CuSO4(H2O)5 (P-1, S1-O1 bond in sulfate ion, for S-O) was studied experimentally, and its bond length equals 1.481 Å.
Bi2STe2 (hR5, for Bi-Te) was studied experimentally, and its bond length equals 3.13 Å.